- Tl0.9Te0.1 (amorphous, film, tunnelling): electron–phonon coupling constant (experimental) 1.7
- Ir (from Tc and Debye temperature with mu* = 0.13, McMillan): electron–phonon coupling constant (experimental) 0.34